Values from experiment

## MgSiO3 (perovskite, isothermal, pressure derivative assumed 4)
Experimental results
bulk modulus: 247 GPa

## B (measurement temperature between 1 and 300 K)
Experimental results
bulk modulus: 178 GPa

## NaBr (Fm-3m, NaCl type)
Experimental results
bulk modulus: 20 GPa

## KI (8-coordinate, high-pressure phase)
Experimental results
bulk modulus: 24 GPa

## W (Im-3m, bcc)
Experimental results
bulk modulus: 308 GPa

## NiI2
Experimental results
bulk modulus: 28 GPa

## Mg
Experimental results
bulk modulus: 35 GPa

## Al2O3 (adiabatic, Birch-Murnaghan fit)
Experimental results
bulk modulus: 255 GPa

## Mg1.75SiH0.5O4 (hydrous wadsleyite, isothermal, K' fixed at 4, 3.1 wt% H2O)
Experimental results
bulk modulus: 153 GPa

## ThSe
Experimental results
bulk modulus: 125 GPa

## RbBr (Pm-3m, CsCl structure, high-pressure phase, equation-of-state fit extrapolated to zero pressure)
Experimental results
bulk modulus: 15 GPa

## H2O (ice, 269 K)
Experimental results
bulk modulus: 9 GPa